compound & method & activation energy of ionic conduction [eV] \\
\hline
NaCl (intrinsic, low-temperature part of stage I, unannealed, for Na) & experiment & 1.78 \\
AgCl (interstitial contribution, for Ag, 323 to 523 K) & experiment & 0.78 \\
Ce0.92Ca0.08O1.92 (ceramic, low-temperature range, from sigma*T, vacancies associated with Ca, for O, 573 to 873 K) & experiment & 0.849 \\
NaBr (high-temperature term of two-term fit) & experiment & 1.81 \\